Experimental results

formula, source, unit cell
"RbLiS (P4/nmm, anti-PbFCl)", measured, "a = 4.429 Å, c = 7.236 Å"
"MoSi2 (P6222, C40)", measured, a = 4.613 Å
"NdO (Fm-3m, rock salt, phase prepared at high pressure)", measured, a = 4.994 Å
"BaGa2 (P6/mmm, AlB2 type)", measured, "a = 4.432 Å, c = 5.064 Å"